Reported measurements

Experiments find that SrHBr (P4/nmm, PbClF type, 298 K) has a density of 4.22 g/cm³.